Values from experiment

According to lab measurements, OsP2 (orthorhombic, 298 K) has a heat capacity of 71.14 J/(mol K).

According to lab measurements, W (293 K) has a heat capacity of 24.17 J/(mol K).

In the laboratory, Y3Al5O12 (Ia-3d, garnet, 296 K) shows a heat capacity of 350 J/(mol K).

In the laboratory, Fe (α, 298 K) shows a heat capacity of 25.06 J/(mol K).

In the laboratory, Mo (bcc, 293 K) shows a heat capacity of 24.1 J/(mol K).

According to lab measurements, Pt (room temperature or 0-100 C mean) has a heat capacity of 26.4 J/(mol K).

In the laboratory, Ge (historical 1886 measurement) shows a heat capacity of 23.2 J/(mol K).

According to lab measurements, HgO (298 K) has a heat capacity of 44.06 J/(mol K).

According to lab measurements, CoB (Pnma, B27, 298 K) has a heat capacity of 34.6 J/(mol K).

According to lab measurements, PbSe (300 K) has a heat capacity of 48.6 J/(mol K).

According to lab measurements, Al (mean specific heat) has a heat capacity of 24.3 J/(mol K).

According to lab measurements, CaC2 (298 K) has a heat capacity of 62.34 J/(mol K).

In the laboratory, B2O3 (crystalline, 298.15 K) shows a heat capacity of 62.05 J/(mol K).

In the laboratory, Dy (column labelled Cv in source, 298 K) shows a heat capacity of 27.7 J/(mol K).

According to lab measurements, CaSiO3 (α, pseudowollastonite, 298 K) has a heat capacity of 86.45 J/(mol K).

In the laboratory, HgO (red, 298 K) shows a heat capacity of 44.88 J/(mol K).

According to lab measurements, Pb (mean over 0 to 100 C, 273 to 373 K) has a heat capacity of 25.7 J/(mol K).

According to lab measurements, Bi has a heat capacity of 26.97 J/(mol K).

In the laboratory, K (293 K) shows a heat capacity of 30.5 J/(mol K).

In the laboratory, Eu (Im-3m, bcc, 298 K) shows a heat capacity of 27.66 J/(mol K).

According to lab measurements, Ge38Sb8I8 (clathrate, 300 K) has a heat capacity of 1330 J/(mol K).

According to lab measurements, Fe (mean over 15-100 C, 288 to 373 K) has a heat capacity of 26.42 J/(mol K).

According to lab measurements, Ca3(PO4)2 (298 K) has a heat capacity of 231.6 J/(mol K).

In the laboratory, Ta (Im-3m, bcc, 273 K) shows a heat capacity of 25.17 J/(mol K).

In the laboratory, Na2CrO4(H2O)10 (solid) shows a heat capacity of 448 J/(mol K).

In the laboratory, Fe (average specific heat of solid) shows a heat capacity of 25.1 J/(mol K).

In the laboratory, Ge (diamond cubic, 293 K) shows a heat capacity of 22.3 J/(mol K).

In the laboratory, K2SO4 (298 K) shows a heat capacity of 130.1 J/(mol K).

According to lab measurements, Y2O3 (300 K) has a heat capacity of 102.8 J/(mol K).

According to lab measurements, Er (298 K) has a heat capacity of 28.4 J/(mol K).

According to lab measurements, TaC (Fm-3m, B1) has a heat capacity of 36.4 J/(mol K).

According to lab measurements, LiI (298.15 K) has a heat capacity of 50.28 J/(mol K).